Reported measurements

- BaTiO3 (tetragonal perovskite, shortest of three Ti-O distances, for Ti-O, 298 K): bond length (lab-measured) 1.86 Å
- Hg (α, rhombohedral, for Hg-Hg, 227 K): bond length (lab-measured) 3 Å
- Mg(HSO4)2(H2SO4)2 (mean S-O (not S-OH) in H2SO4 groups, for S-O): bond length (lab-measured) 1.43 Å
- SrSe (for Sr-Se): bond length (lab-measured) 3.123 Å
- NdCo9Si2 (I41/amd, BaCd11-derived tetragonal, average over Co neighbours of 32i site, for Co-Co): bond length (lab-measured) 2.537 Å
- Fe40Ni40P20 (amorphous, for Fe-P, 298 K): bond length (lab-measured) 2.26 Å
- PdP2 (C2/c, monoclinic, longer of two distances, for P-P): bond length (lab-measured) 2.224 Å
- SbCl5 (axial, for Sb-Cl): bond length (lab-measured) 2.34 Å
- Ag2H2P2O7 (symmetrical hydrogen bond, first of two, for O-H): bond length (lab-measured) 1.226 Å
- Nd (for Nd-Nd, 298 K): bond length (lab-measured) 3.66 Å
- KZr2(PO4)3 (6-fold Zr, for Zr-O): bond length (lab-measured) 2.06 Å
- PBr5 (in PBr4+ cation of PBr4+ Br-, for P-Br): bond length (lab-measured) 2.15 Å
- Sm2(SO4)3(H2O)8 (to O(6), one of eight Sm-O, for Sm-O): bond length (lab-measured) 2.403 Å
- CuMnO2 (crednerite, monovalent Cu site, for Cu-O): bond length (lab-measured) 1.8 Å
- KSb (shorter of two bonds in zig-zag Sb chain, for Sb-Sb): bond length (lab-measured) 2.83 Å
- SmOCl (P4/nmm, PbFCl type, set of four equal M-Cl bonds, for Sm-Cl): bond length (lab-measured) 3.11 Å